Task: give the experimental result for LiZnSb (P63mc, GaGeLi type, for Li-Sb).
Answer: bond length 2.89 Å